Laboratory data

Experiments find that MgCr2O4 (spinel) has a melting point of 2350 °C.
Experiments find that Fe (δ (bcc), at 1 atm) has a melting point of 1538 °C.
Experiments find that CaZn5 (hexagonal) has a melting point of 680 °C.
Experiment gives Cs2CO3 (monoclinic) a melting point of 793 °C.
Experiment gives Mg(NO3)2(H2O)6 (nitromagnesite) a melting point of 90 °C.
Experiments find that PbSe has a melting point of 1078 °C.
Experiments find that Bi2B6O12 (congruent) has a melting point of 708 °C.
Experiments find that Pa (β) has a melting point of 1572 °C.
Experiment gives GaP (congruent, under 3.2 MPa vapour pressure) a melting point of 1467 °C.
Experiment gives Mg2SiO4 a melting point of 1910 °C.
Experiments find that PdP2 (congruent, approximate) has a melting point of 1150 °C.
Experiment gives La3Se4 (cubic) a melting point of 1847 °C.
Experiments find that UB12 (face-centred cubic) has a melting point of 2235 °C.
Experiments find that Nb2C (γ, incongruent (peritectic)) has a melting point of 3035 °C.
Experiments find that InSb has a melting point of 526 °C.
Experiments find that GaI3 (Cmcm, orthorhombic) has a melting point of 212 °C.
Experiments find that H2O2 (solid) has a melting point of -2 °C.
Experiment gives Al a melting point of 660.74 °C.
Experiment gives Na2S2O3(H2O)5 (slightly incongruent) a melting point of 49 °C.
Experiment gives Yb (β (bcc)) a melting point of 824 °C.
Experiment gives CrB (Cmcm, CrB type) a melting point of 2090 °C.
Experiment gives U3Si2 (P4/mbm, tetragonal) a melting point of 1665 °C.
Experiments find that InAs2S3Se (congruent) has a melting point of 370 °C.
Experiment gives Al2O3 (R-3c, sapphire, whisker) a melting point of 2050 °C.